formula	static permittivity (measured)
HgS (α-HgS, along c)	23.5
Sr0.6Ba0.4Nb2O6 (along c)	900
ZnO (P63mc, film, wurtzite)	9.2
BeO (ceramic, microwave substrate)	6.9
Pb(Mg0.3333Nb0.6667)0.7Ti0.3O3 (poled along plate thickness, (100) plate, along [100])	6569
BeAl2O4 (at 1 MHz, average over directions, Cr-doped synthetic crystal)	8.93
ZnSiP2	11.2
GaAs (cubic, -43m, unclamped)	12.5
Ga0.1Al0.9PO4 (free (constant stress), at 1 kHz, along a)	6.18
Ba0.85Ca0.15Ti0.9Hf0.1O3 (ceramic, rhombohedral-orthorhombic-tetragonal phase boundary, 298 K)	4200
Hf0.008Zr0.992TiO4 (ceramic, high-temperature form (α-PbO2 type), at 7.94 MHz, 98% dense)	45.3
ErTiTaO6 (ceramic, at microwave frequency)	20.6